Experimental results

composition, source, refractive index
"CaAl4O7 (C2/c, at 589 nm, grossite, least principal value)", measured, 1.618
Bi4Ge3O12 (undoped), measured, 2.15
"NiSO4(H2O)7 (P212121, at 589 nm, morenosite, least principal value)", measured, 1.469
"Ag (film, at 10000 nm, evaporated)", measured, 10.8
"PbTe (film, typical average for coatings)", measured, 5.1
"CsI (at 565 nm, Tl-doped scintillator)", measured, 1.8
"Mn7(AsO4)2(OH)8 (at 589 nm, allactite, greatest principal value)", measured, 1.787
"Ca3(SiO3OH)2(H2O)2 (at 589 nm, afwillite, middle principal value)", measured, 1.619
"S (at 687 nm, orthorhombic (rhombic), greatest principal value)", measured, 2.2214
"Na21MgCl3(SO4)10 (at 589 nm, d'ansite)", measured, 1.489
"As40S60 (amorphous, film, at 632.8 nm, before light exposure, film under 100 nm thick)", measured, 2.457
"Ba(UO2)2(PO4)2(H2O)10 (at 589 nm, uranocircite II, greatest principal value)", measured, 1.588
CdTe (at 4000 nm), measured, 2.68
"MgCl2 (at 589 nm, hexagonal, in the basal plane, 298 K)", measured, 1.675
"LiAlSi4O10 (at 589 nm, petalite, middle principal value)", measured, 1.511
"CaFeSiO4 (at 589 nm, middle principal value)", measured, 1.734
"MoO3(H2O)2 (P21/c, at 589 nm, sidwillite, greatest principal value)", measured, 2.38
"Na3VO4(H2O)10 (at 671 nm, in the basal plane)", measured, 1.5332
"Al2O3 (sapphire, lightly Ti-doped (Ti:sapphire))", measured, 1.76
"H2O (P63/mmc, at 632.8 nm, ice Ih, 270 K)", measured, 1.3082
"CaSO4(H2O)0.5 (at 589 nm, β-hemihydrate, greatest principal value)", measured, 1.556
"PbB4O7 (at 589 nm, greatest principal value)", measured, 1.936
"NaH2AsO4(H2O) (at 535 nm, orthorhombic, middle principal value)", measured, 1.5573
"CaAl2Si2O8 (at 589 nm, orthorhombic, synthetic, greatest principal value)", measured, 1.584
"Na6Si2O7(H2O)11 (at 589 nm, greatest principal value)", measured, 1.524
"RbH2PO4 (at 589 nm, tetragonal, along c)", measured, 1.4791
"SiO2 (at 589 nm, keatite, single listed value)", measured, 1.52
"RbFe(SeO4)2(H2O)12 (at 589 nm, alum)", measured, 1.507
"CaZrSi3O9(H2O)2 (at 589 nm, calcium catapleiite, in the basal plane)", measured, 1.603
"ZnS (at 600 nm, cubic -43m)", measured, 2.36
"LiAlSiO4 (at 589 nm, least principal value)", measured, 1.575
"PbFe6(SO4)4(OH)12 (at 589 nm, plumbojarosite, in the basal plane)", measured, 1.87